[measured] K2ZrF6 (terminal F, for Zr-F): bond length = 2.1 Å